Measured properties

Ba(OH)2 (α) by measurement -> heat of fusion 17 kJ/mol